Laboratory data

compound, source, unit cell
"Li1.5Mo6Se8 (R-3, rhombohedral, hexagonal axes)", measured, "a = 9.7 Å, c = 11.1 Å"
"Mg2SiO4 (forsterite, olivine type, 298 K)", measured, "a = 4.758 Å, b = 10.21 Å, c = 5.98 Å"
"Ba2Al4Si6O20(H2O)8 (edingtonite, orthorhombic)", measured, "a = 9.55 Å, b = 9.67 Å, c = 6.52 Å"
"Ti3Sn (P63/mmc, D0_19)", measured, "a = 5.921 Å, c = 4.762 Å"
"Ga3Ho (P63/mmc, α, Ni3Ti type)", measured, "a = 6.082 Å, c = 9.417 Å"
"GaN (P63mc, wurtzite, 298 K)", measured, "a = 3.189 Å, c = 5.185 Å"
"SiC (cubic, 300 K)", measured, a = 4.359 Å
"Lu(PO3)3 (monoclinic C-form, Ic setting)", measured, "a = 11.249 Å, b = 19.86 Å, c = 10.018 Å"
"CaNi5H5.142 (powder, γ)", measured, "a = 9.271 Å, b = 5.281 Å, c = 8.096 Å"
"Li4Ti5O12 (Fd-3m, spinel)", measured, a = 8.359 Å
Ba2YCu3O7, measured, "a = 3.836 Å, b = 3.883 Å, c = 11.686 Å"
"K (Im-3m, bcc, low temperature, samples possibly strained)", measured, a = 5.225 Å